Values from experiment

composition, source, Young's modulus [GPa]
"Ti (polycrystal, commercially pure TA2, 473 K)", lab-measured, 88
"CsNiF3 (P63/mmc, hexagonal, measured at 1.25 kHz, in the basal plane, 4 K)", lab-measured, 74
"Nb0.67Zr0.33 (polycrystal, 0.5 mm wire, 300 K)", lab-measured, 117
"Pd (polycrystal, annealed and rolled)", lab-measured, 121